By experiment, one obtains for AgGaS2 (at 1060 nm, tetragonal, d36) a second-harmonic coefficient of 17.5 pm/V.

Measurements on Ca(IO3)2(H2O)6 (at 1064 nm, d31) yield a second-harmonic coefficient of 0.72 pm/V.

Measurements on RbH2AsO4 (d36, fundamental 1064 nm where available) yield a second-harmonic coefficient of 0.39 pm/V.

By experiment, one obtains for NH4H2PO4 (d123, sign undetermined) a second-harmonic coefficient of 0.59 pm/V.

By experiment, one obtains for KH2PO4 (at 694.3 nm, d14) a second-harmonic coefficient of 0.48 pm/V.

Measurements on NH4H2PO4 (at 694.3 nm, d36) yield a second-harmonic coefficient of 0.42 pm/V.

By experiment, one obtains for BaB2O4 (at 1064 nm, β, d31, absolute value) a second-harmonic coefficient of 0.04 pm/V.

By experiment, one obtains for ZnO (d33) a second-harmonic coefficient of -7.2 pm/V.